Experimental results

According to lab measurements, HfC (Fm-3m, NaCl type) has a melting point of 3890 °C.